Laboratory data

formula, source, density [g/cm³]
AuI (293 K), experimental, 8.25
"CuS (covellite, natural mineral, 294.35 K)", experimental, 4.64
MnO (400 K), experimental, 5.359
"HBO2 (γ, cubic)", experimental, 2.487
"HNO3(H2O)3 (P212121, orthorhombic, 85 K)", experimental, 1.621
"FeO(OH) (lepidocrocite, specific gravity)", experimental, 4
La2S3 (γ), experimental, 4.997
"LiFePO4 (Pnma, olivine, theoretical (crystal) density)", experimental, 3.6
"VO0.99 (Fm-3m, NaCl type, 30.8% total lattice vacancies)", experimental, 5.602
"GaAs (zinc-blende, X-ray density from lattice constant)", experimental, 5.317
PbCrO4 (crocoite), experimental, 6.1
"Ca5(PO4)3F (fluorapatite, natural Durango crystal)", experimental, 3.214
"NaUO3 (Pnma, powder, orthorhombic CaTiO3 type, X-ray density)", experimental, 7.2
CoTiO3, experimental, 4.986
"NiTi (shape-memory alloy, 55% Ni 45% Ti)", experimental, 6.5
CuFe2O4 (tetragonal spinel), experimental, 5.38
LiW3O9F (orthorhombic bronze), experimental, 6.79
"Mo (given as specific gravity, 298 K)", experimental, 10.3
"Ti2SnC (211 MAX phase, theoretical density from lattice parameters)", experimental, 6.36
"PdCl2 (Pnnm, orthorhombic)", experimental, 4
Na3Au(S2O3)2(H2O)2 (298 K), experimental, 3.09
AgPbSb3S6 (orthorhombic), experimental, 5.35
Al2Se3 (defect wurtzite), experimental, 3.91
"Fe2SiO4 (Pnma, fayalite, 293 K)", experimental, 4.35